- W2C (P-3m1, Cd(OH)2 type): unit cell (lab-measured) a = 2.98 Å, c = 4.71 Å
- BaGa2 (P6/mmm, AlB2 type): unit cell (lab-measured) a = 4.429 Å, c = 5.076 Å
- Mo2C (α, orthorhombic): unit cell (lab-measured) c = 5.204 Å
- Tb (P63/mmc, hcp, 298 K): unit cell (lab-measured) a = 3.6 Å, c = 5.69 Å
- Ni(NH3)4(NO2)2 (trans, monoclinic, 130 K): unit cell (lab-measured) a = 10.621 Å, b = 6.812 Å, c = 5.912 Å
- Al2O3 (χ): unit cell (lab-measured) a = 5.56 Å, c = 13.44 Å
- FeTiO3 (R-3, ilmenite): unit cell (lab-measured) a = 5.087 Å, c = 14.042 Å
- CrI3: unit cell (lab-measured) a = 6.86 Å, c = 19.88 Å
- ZrV2 (hydrogen-free compound): unit cell (lab-measured) a = 7.44 Å
- Ge (polycrystal, Ge III (tetragonal)): unit cell (lab-measured) a = 5.93 Å, c = 6.98 Å
- Ni49.9Mn28.6Ga21.5 (Fm-3m, polycrystal, L21 austenite, as-prepared microwire, 298 K): unit cell (lab-measured) a = 5.83 Å
- Bi2S3 (orthorhombic): unit cell (lab-measured) a = 11.14 Å, b = 11.3 Å, c = 3.98 Å
- W5Si3 (I4/mcm, tetragonal): unit cell (lab-measured) a = 9.54 Å, c = 4.93 Å
- NaCa2Mg5(AlSi7O22)F2 (fluor-edenite, tremolite type): unit cell (lab-measured) a = 9.847 Å, b = 18 Å, c = 5.282 Å
- SnS (orthorhombic): unit cell (lab-measured) a = 4.339 Å, b = 11.202 Å, c = 3.988 Å
- Ti0.76Ga0.24 (P63/mmc, α2, Mg3Cd type (D0_19)): unit cell (lab-measured) a = 5.76 Å, c = 4.64 Å
- N2 (P63/mmc, β, 46 K): unit cell (lab-measured) c = 6.604 Å
- Ca3Al2O6 (orthorhombic, stabilised with 5.8% Na2O): unit cell (lab-measured) a = 15.314 Å, b = 15.394 Å, c = 15.137 Å
- AgCl (Fm-3m, chlorargyrite, rock salt, 299 K): unit cell (lab-measured) a = 5.549 Å
- NpAl3 (cubic): unit cell (lab-measured) a = 4.262 Å
- Ho (hexagonal close-packed): unit cell (lab-measured) a = 3.578 Å, c = 5.626 Å
- Dy6Cl13 (cell setting with gamma as monoclinic angle): unit cell (lab-measured) a = 7.099 Å, b = 41.41 Å, c = 6.667 Å
- Nd3Ga5O12 (garnet): unit cell (lab-measured) a = 12.54 Å
- LiCoO2 (R-3m, hexagonal, ordered rocksalt, 298 K): unit cell (lab-measured) a = 2.815 Å, c = 14.05 Å
- NaNbO3 (orthorhombic perovskite type): unit cell (lab-measured) a = 5.512 Å, b = 5.577 Å, c = 3.885 Å
- AuPb5SbTe2S12 (museumite, monoclinic): unit cell (lab-measured) a = 4.361 Å, b = 6.618 Å, c = 20.858 Å
- MgWO4 (wolframite type): unit cell (lab-measured) a = 4.67 Å, b = 5.66 Å, c = 4.92 Å
- Rh3Te4 (monoclinic, 298 K): unit cell (lab-measured) a = 6.812 Å, b = 3.954 Å
- PbSO3 (scotlandite, monoclinic): unit cell (lab-measured) c = 6.413 Å
- Sc0.0484U0.9516Be13: unit cell (lab-measured) a = 10.251 Å
- Ca2FeO3Cl (P4/nmm): unit cell (lab-measured) a = 3.839 Å, c = 13.673 Å
- Be2B (cF12): unit cell (lab-measured) a = 4.67 Å